[measured] NiF2 (P42/mnm, rutile, longer of two Ni-F distances, for Ni-F): bond length = 2 Å
[measured] Al9Co2Sr (P6/mmm, for Co-Al): bond length = 2.3 Å
[measured] Ag3Mn2Pb4Sb7As4S24 (P21/c, oyonite, shortest at pure As site M10, for As-S, 293 K): bond length = 2.3 Å
[measured] Co(OH)2 (CdX2 type, for Co-O): bond length = 2.1 Å
[measured] MnPS3 (for Mn-S): bond length = 2.6 Å
[measured] Se (grey, hexagonal, mean value, for Se-Se): bond length = 2.4 Å
[measured] CaCu5 (P6/mmm, CaCu5 type, six Cu in the same plane, for Ca-Cu): bond length = 2.9 Å
[measured] CuS (hP12, S-S dimer, for S-S): bond length = 2 Å
[measured] La (hexagonal, for La-La): bond length = 3.7 Å
[measured] Ba3Al2F12 (Pnnm, two bridging and one terminal longer Al-F bonds, for Al-F): bond length = 1.8 Å
[measured] C (Fd-3m, diamond, for C-C): bond length = 1.5 Å
[measured] Sb (R-3m, rhombohedral A7, for Sb-Sb, 298 K): bond length = 2.9 Å
[measured] MgSO4(H2O) (mean of six in MeO6 octahedron, for Mg-O): bond length = 2.1 Å
[measured] HfS3 (P21/m, ZrSe3 type, variant A, for S-S): bond length = 2.1 Å
[measured] Sm2O3 (B-type monoclinic, mean over prism oxygens, excluding longer capping Sm-O, for Sm-O): bond length = 2.4 Å
[measured] Ce6Ni6P17 (I-43m, cubic, for Ce-Ce): bond length = 4.1 Å
[measured] Li5Sn2 (R-3m, shortest, for Li-Sn): bond length = 2.7 Å
[measured] Se4N4 (for Se-N): bond length = 1.8 Å
[measured] TiO2 (Pbca, brookite, Ti-O(IIb) bond, for Ti-O, 698 K): bond length = 1.9 Å
[measured] RuS2 (pyrite, for Ru-S): bond length = 2.4 Å
[measured] ReO2 (deformed rutile, monoclinic, for Re-O): bond length = 2 Å
[measured] MoCl3 (monoclinic AlCl3-type, short distance within Mo pairs, for Mo-Mo): bond length = 2.8 Å
[measured] ZnTe (four-coordinate Zn, for Zn-Te): bond length = 2.6 Å
[measured] La2Mo2O9 (P213, β, Mo-O(2) bond, partially occupied site, for Mo-O): bond length = 1.8 Å
[measured] KAlF4 (P4/mbm, tetragonal, for Al-F): bond length = 1.8 Å
[measured] LaOCuS (P4/nmm, for La-S): bond length = 3.3 Å
[measured] MoO2 (monoclinic MoO2 type, short cation-cation distance in alternating chain, for Mo-Mo): bond length = 2.5 Å
[measured] CsCuCl3 (high-temperature, distorted CsNiCl3 type, 3 short bonds of 3+3 coordination, for Cu-Cl): bond length = 2.4 Å
[measured] CaCO3(H2O)6 (C2/c, shortest C-O, in carbonate ion, for C-O, 153 K): bond length = 1.3 Å
[measured] SrCr2O7 (average bridging Cr-O bond, longer than non-bridging, for Cr-O): bond length = 1.7 Å
[measured] GeO2 (cristobalite, tetrahedral metal coordination, for Ge-O): bond length = 1.8 Å
[measured] I2 (A14, for I-I, 293 K): bond length = 2.7 Å